Laboratory data

Ga0.67In0.33As (polycrystal, 300 K) by measurement -> electronic permittivity 10.03
CuInTe2 (I-42d, chalcopyrite) by measurement -> electronic permittivity 9.2
NaCl (Fm-3m, rocksalt, long-wavelength electronic) by measurement -> electronic permittivity 2.33
AlAs (cubic) by measurement -> electronic permittivity 8.5
CaF2 (at visible frequencies) by measurement -> electronic permittivity 2.056
BaO by measurement -> electronic permittivity 3.56
KCl (Fm-3m, NaCl type, optical frequency) by measurement -> electronic permittivity 2.19
GaSb (table mostly at 300 K) by measurement -> electronic permittivity 14.4
SrO (square of refractive index) by measurement -> electronic permittivity 3.31
ZnO (P63mc, wurtzite, low temperature) by measurement -> electronic permittivity 3.72
Pb0.25Sn0.75Te (6.5e+20 carriers per cm³, p-type, 77 K) by measurement -> electronic permittivity 37.8
Pb0.12Sn0.88Te (7.5e+20 carriers per cm³, p-type, 300 K) by measurement -> electronic permittivity 37.1
CdTe (single-oscillator fit, 300 K) by measurement -> electronic permittivity 6.7
ZrO2 by measurement -> electronic permittivity 4.84
MgO (cubic) by measurement -> electronic permittivity 2.964
RbI (table mostly at 300 K) by measurement -> electronic permittivity 2.6